Values from experiment

- Dy1.2Mo6S8: magnetic order (experimental) antiferromagnetic
- FeCO3 (R-3c, calcite type, natural crystal, 7 wt% impurities): magnetic order (experimental) antiferromagnetic